## SnO2 (P42/mnm, cassiterite (rutile structure), 298 K)
Measured results
elastic constant C12: 177.2 GPa

## Ge (Fd-3m, diamond)
Measured results
elastic constant C12: 49 GPa

## ZnS (298 K)
Measured results
elastic constant C12: 65 GPa

## Mg (adiabatic, 298 K)
Measured results
elastic constant C12: 25 GPa

## AlAs (F-43m, zincblende)
Measured results
elastic constant C12: 57.5 GPa

## Be (P63/mmc, hcp, 298 K)
Measured results
elastic constant C12: 20.1 GPa

## Mg0.8Fe0.2SiO3 (orthorhombic (bronzite))
Measured results
elastic constant C12: 71 GPa

## Bi12GeO20 (cubic)
Measured results
elastic constant C12: 30.5 GPa

## InP (298 K)
Measured results
elastic constant C12: 57.6 GPa

## RbI (300 K)
Measured results
elastic constant C12: 3.82 GPa

## Al (300 K)
Measured results
elastic constant C12: 61 GPa

## Sn (I41/amd, β, 301 K)
Measured results
elastic constant C12: 58.5 GPa

## Al67Cu20Fe7Ru6 (icosahedral quasicrystal, 298 K)
Measured results
elastic constant C12: 48.4 GPa

## Na0.76Ca0.24Al1.24Si2.76O8 (plagioclase, twinned natural crystal, treated as monoclinic)
Measured results
elastic constant C12: 39.3 GPa

## Bi2Mn4O10 (mullite-type, 298 K)
Measured results
elastic constant C12: 134 GPa

## Cu0.55Zn0.45 (β)
Measured results
elastic constant C12: 102 GPa